Experimental results

Measurements on Te2Br (powder, diffuse reflectance) yield an optical gap of 0.6 eV. Measurements on HfO2 (film, ALD film, 45-70 nm thick, optical transmittance) yield an optical gap of 5.75 eV. By experiment, one obtains for SiO2 (amorphous, glassy, approximate) an optical gap of 9.0 eV. Measurements on CsTlCl3 (perovskite, approximate value) yield an optical gap of 2.5 eV. Measurements on Cu3SnS4 (I-42m, film, tetragonal, direct, p-type, 9.1e20 cm-3 holes, Tauc plot) yield an optical gap of 1.47 eV. Measurements on CuInSe2 (film, approximate, on ITO glass, optical transmission) yield an optical gap of 1.02 eV. Measurements on CdS (P63mc, film, wurtzite, direct, nanocrystalline, chemical bath 1 h, annealed 300 C, Tauc plot) yield an optical gap of 2.25 eV. By experiment, one obtains for Ba0.82Ca0.18Zr0.08Ti0.92O3 (ceramic, direct-gap Tauc plot, UV-visible Tauc plot) an optical gap of 3.07 eV. By experiment, one obtains for As2Te3 (amorphous, extrapolated to 0 K, optical absorption, 0 K) an optical gap of 0.98 eV. By experiment, one obtains for C0.47H0.53 (amorphous, film, plasma-deposited a-C:H, Tauc fit of absorption) an optical gap of 2.1 eV. Measurements on GeSe (orthorhombic) yield an optical gap of 1.16 eV. By experiment, one obtains for Se (amorphous, optical absorption edge) an optical gap of 2.1 eV. Measurements on LiF (mostly optical gaps, may exceed electronic gap) yield an optical gap of 12.0 eV. Measurements on BiTeI (E parallel to c, possibly direct transition) yield an optical gap of 0.46 eV. Measurements on EuSe (optical absorption, 298 K) yield an optical gap of 2.0 eV. Measurements on TbMn2O5 (approximate, ellipsometry) yield an optical gap of 1.7 eV. Measurements on Cu2FeSnS4 (I-42m, film, stannite, approximate value, Fe-deficient film, UV-Vis Tauc plot) yield an optical gap of 1.5 eV. Measurements on K0.30MoO3 (blue bronze, semiconducting Peierls state below 180 K, polarized optical reflectivity) yield an optical gap of 0.15 eV. Measurements on C (amorphous, film, a-C, sputtered at 50 W, reflectance and transmittance) yield an optical gap of 0.5 eV. Measurements on CdS (film, grown in 0.077 T field, 65 °C bath, possibly sulfur deficient) yield an optical gap of 2.45 eV. By experiment, one obtains for CdS (film, cubic (zincblende), chemical bath deposited on glass, annealed in H2 at 400 C, optical transmission and reflection, 298 K) an optical gap of 2.36 eV. Measurements on As2S3 (amorphous, film, obliquely deposited, annealed at 170 C, fit exponent n = 0.59, optical absorption) yield an optical gap of 2.46 eV. By experiment, one obtains for CdTe (F-43m, zincblende, fundamental absorption edge, 298 K) an optical gap of 1.48 eV. By experiment, one obtains for TiO2 (amorphous, film, sputtered, annealed at 250 C, absorbance) an optical gap of 3.39 eV.